Task: give the experimental result for C60 (fullerene, 298.15 K).
Answer: heat capacity 530 J/(mol K)

Q: What heat capacity has been measured for Al (Fm-3m, fcc, mean over 0-100 C, 273 to 373 K)?
A: 24.7 J/(mol K).

Q: What heat capacity has been measured for InSb (cubic, 300 K)?
A: 49.4 J/(mol K).

Q: What heat capacity has been measured for Tl3AsSe3 (hexagonal)?
A: 176 J/(mol K).

Q: What heat capacity has been measured for Pt0.44Rh0.56 (300 K)?
A: 22.8 J/(mol K).

Task: give the experimental result for PuO2 (Fm-3m, CaF2 type, 298 K).
Answer: heat capacity 66.3 J/(mol K)

Task: give the experimental result for Cr.
Answer: heat capacity 24 J/(mol K)

Task: give the experimental result for Al (293 K).
Answer: heat capacity 24.5 J/(mol K)

Q: What heat capacity has been measured for TaN (ε, hexagonal)?
A: 41 J/(mol K).

Task: give the experimental result for ZnS (300 K).
Answer: heat capacity 47.8 J/(mol K)

Task: give the experimental result for Ir (293 K).
Answer: heat capacity 25.6 J/(mol K)

Task: give the experimental result for CdGa2S4 (300 K).
Answer: heat capacity 162 J/(mol K)